Measured properties

Measurements on H2O (ice) yield a heat of fusion of 6.017 kJ/mol.
By experiment, one obtains for LaF3 a heat of fusion of 50.2 kJ/mol.
By experiment, one obtains for GaAs (F-43m, zincblende) a heat of fusion of 87.6 kJ/mol.
By experiment, one obtains for TiBr4 a heat of fusion of 12.88 kJ/mol.
By experiment, one obtains for NaCl (at normal melting point) a heat of fusion of 28.81 kJ/mol.
Measurements on MgO yield a heat of fusion of 77.82 kJ/mol.
Measurements on Ne (solid) yield a heat of fusion of 0.33 kJ/mol.
By experiment, one obtains for Tl4PbSe3 a heat of fusion of 64 kJ/mol.